Values from experiment

composition & method & resistivity [μΩ cm] \\
\hline
Pt0.8049Ru0.1765Ir0.0186 & experiment & 44 \\
Cu (100 K) & experiment & 0.34 \\
W0.742Re0.258 (1773 K) & experiment & 71 \\
Nd1.85Ce0.15CuO4 (film, in the basal plane, 100 K) & experiment & 35 \\
Al (673 K) & experiment & 7.2 \\
Cs (293 K) & experiment & 22 \\
Al (polycrystal, 900 K) & experiment & 10 \\
Mg (hcp, 293 K) & experiment & 4.4 \\
ZrC (cubic) & experiment & 43 \\
Ce (γ, cubic, 298 K) & experiment & 74 \\
W0.951Re0.049 & experiment & 12 \\
Y (hcp, 293 K) & experiment & 57 \\
Fe0.942Si0.058 (3 wt% Si, grain-oriented sheet) & experiment & 47 \\
Eu (electrical conductivity) & experiment & 90 \\
Al (293 K) & experiment & 2.8 \\
Np (polycrystal, 293 K) & experiment & 120 \\
UGa2 (298 K) & experiment & 450 \\
Zn (conductivity, dc, 298 K) & experiment & 6 \\
Ir0.2Pt0.8 & experiment & 30 \\
Na (ideally pure, 200 K) & experiment & 2.9 \\
Co (printed as electrical conductivity, 293 K) & experiment & 5.6 \\
AuCu3 (disordered, water quenched from 550 C, before irradiation) & experiment & 11 \\
Al (film, sputtered film, 100 nm thick, 300 K) & experiment & 5.5 \\
K (78.2 K) & experiment & 1.3 \\
Cu (printed as conductivity) & experiment & 1.7 \\
Fe (amorphous) & experiment & 100 \\
Al (conductivity, commercial purity, hard drawn, 293 K) & experiment & 2.8 \\
WSi2 (film, co-evaporated, annealed at ≤1000 C) & experiment & 30 \\
Gd (273 K) & experiment & 140 \\
Sn (273 K) & experiment & 10 \\
Tb (P63/mmc, hcp, 295 K) & experiment & 110 \\
Cu (very pure natural crystal, 273.15 K) & experiment & 1.6 \\